Laboratory data

formula & method & density [g/cm³] \\
\hline
ZnIn2Se4 (I-4, defect chalcopyrite) & experiment & 5.44 \\
Zn3Pb3TeV2O14 (trigonal, X-ray density) & experiment & 6.343 \\
Ir (cubic) & experiment & 22.5 \\
Ag8GeS6 (argyrodite) & experiment & 6.2 \\
KH (X-ray density) & experiment & 1.43 \\
CaF2 (Fm-3m, fluorite, printed as specific gravity) & experiment & 3.18 \\
Si (boron-doped) & experiment & 2.33 \\
Ca2Mg5Si8O22(OH)2 (tremolite, specific gravity of mineral) & experiment & 2.9 \\